By experiment, one obtains for Co (β, 293 K) a density of 8.7 g/cm³.